Q: What resistivity has been measured for Ag (given as conductivity, 298 K)?
A: 1.61 μΩ cm.

Q: What resistivity has been measured for Cu (polycrystal, 600 K)?
A: 3.792 μΩ cm.

Task: give the experimental result for In (ideal, residual resistivity subtracted, 150 K).
Answer: resistivity 3.84 μΩ cm

Task: give the experimental result for Y (along c, 298 K).
Answer: resistivity 35.5 μΩ cm

Q: What resistivity has been measured for Mg0.955Al0.045 (alloy, composition converted from wt%, 400 K)?
A: 15.2 μΩ cm.

Task: give the experimental result for Mo2C (β, hexagonal).
Answer: resistivity 133 μΩ cm

Q: What resistivity has been measured for Gd (P63/mmc, hcp, in the basal plane, 300 K)?
A: 131 μΩ cm.

Q: What resistivity has been measured for Fe0.936Si0.064 (3.3% Si by weight)?
A: 50 μΩ cm.

Q: What resistivity has been measured for Sc (hcp, 298 K)?
A: 56.2 μΩ cm.

Q: What resistivity has been measured for Fe0.512Ni0.488 (composition converted from wt% Ni)?
A: 45 μΩ cm.

Q: What resistivity has been measured for Mn3Si (293 K)?
A: 160 μΩ cm.

Task: give the experimental result for In.
Answer: resistivity 8.6 μΩ cm

Q: What resistivity has been measured for Bi (in the basal plane, 293 K)?
A: 116 μΩ cm.

Task: give the experimental result for Cr2AlC (211 MAX phase, 300 K).
Answer: resistivity 74 μΩ cm

Q: What resistivity has been measured for Cu0.925Au0.075 (80 wt% Cu, 300 K)?
A: 5.32 μΩ cm.

Q: What resistivity has been measured for W (heading says room temperature, text says near 0 C)?
A: 4.9 μΩ cm.